In the laboratory, Au (polycrystal, for Pd, 973 to 1273 K) shows an activation energy of diffusion of 195 kJ/mol.
In the laboratory, ThO2 (Fm-3m, fluorite, lattice diffusion, selected from tracer data, for Th) shows an activation energy of diffusion of 625 kJ/mol.
In the laboratory, Ta (for S, 1970 to 2100 K) shows an activation energy of diffusion of 293 kJ/mol.
According to lab measurements, ZnSe (for Zn, 1000 to 1100 K) has an activation energy of diffusion of 332 kJ/mol.
In the laboratory, Ni (low hydrogen concentration, for H, 273 to 631 K) shows an activation energy of diffusion of 39 kJ/mol.
According to lab measurements, U0.05Zr0.95 (γ, chemical interdiffusion, for U-Zr, 1223 to 1348 K) has an activation energy of diffusion of 197 kJ/mol.
According to lab measurements, Ce (Fm-3m, γ (fcc, A1), for Ce, 801 to 965 K) has an activation energy of diffusion of 153 kJ/mol.
According to lab measurements, Al (for Mg) has an activation energy of diffusion of 130 kJ/mol.
According to lab measurements, Cu (for Bi, 1074 to 1349 K) has an activation energy of diffusion of 178 kJ/mol.
According to lab measurements, Cu (Fm-3m, fcc, tracer impurity, for Rh) has an activation energy of diffusion of 243 kJ/mol.
According to lab measurements, Ti (α, for H, 773 to 1097 K) has an activation energy of diffusion of 52 kJ/mol.
In the laboratory, KAlSi3O8 (K-feldspar, Pb interdiffusion, Or93, for Pb, along perpendicular to (001), 1023 to 1323 K) shows an activation energy of diffusion of 307 kJ/mol.
According to lab measurements, Al0.9832Si0.002Zn0.0148 (polycrystal, for Zn, 673 to 837 K) has an activation energy of diffusion of 120 kJ/mol.
In the laboratory, Nb (for Nb) shows an activation energy of diffusion of 402 kJ/mol.
According to lab measurements, Ag (for Se, 759 to 1109 K) has an activation energy of diffusion of 157 kJ/mol.
In the laboratory, Th (polycrystal, β, for Re, 1663 to 1943 K) shows an activation energy of diffusion of 84 kJ/mol.
In the laboratory, Pu (ε, for Pu) shows an activation energy of diffusion of 77 kJ/mol.
According to lab measurements, La (polycrystal, β, for C, 723 to 1128 K) has an activation energy of diffusion of 84 kJ/mol.
In the laboratory, Mo0.15Pd0.85 (chemical interdiffusion, for Mo, 1273 to 1873 K) shows an activation energy of diffusion of 253 kJ/mol.
In the laboratory, Re (chemical diffusion, dilute solute, for C, 1503 to 2003 K) shows an activation energy of diffusion of 222 kJ/mol.
According to lab measurements, KAlSi3O8 (orthoclase, for Ar) has an activation energy of diffusion of 198 kJ/mol.
In the laboratory, Cu0.9892Ni0.0108 (polycrystal, for Ni, 1053 to 1310 K) shows an activation energy of diffusion of 233 kJ/mol.
In the laboratory, Fe0.34Co0.66 (for Co, 903 to 1153 K) shows an activation energy of diffusion of 191 kJ/mol.
According to lab measurements, Mg2SiO4 (forsterite, for O, along [100], 1548 to 1833 K) has an activation energy of diffusion of 324 kJ/mol.
In the laboratory, Ag0.0160TaS2 (apparent (chemical) diffusion, intercalated Ag, for Ag, 321 to 365 K) shows an activation energy of diffusion of 46 kJ/mol.
In the laboratory, Ni (fcc, assessed from compiled data, bulk lattice diffusion, for Ni, 298 to 1728 K) shows an activation energy of diffusion of 287 kJ/mol.
According to lab measurements, Si (for Li, 300 to 400 K) has an activation energy of diffusion of 64 kJ/mol.
According to lab measurements, Zn (for Hg, in the basal plane, 533 to 686 K) has an activation energy of diffusion of 84 kJ/mol.
According to lab measurements, Al0.98Mg0.02 (interdiffusion, for Mg, 690 to 818 K) has an activation energy of diffusion of 127 kJ/mol.
In the laboratory, Au (for Au, 903 to 1283 K) shows an activation energy of diffusion of 175 kJ/mol.
In the laboratory, Fe3Al (Pm-3m, B2, highly disordered B2, similar composition, for Fe) shows an activation energy of diffusion of 232 kJ/mol.
In the laboratory, Ti (low-energy term of two listed, for Cr, 1223 to 1873 K) shows an activation energy of diffusion of 147 kJ/mol.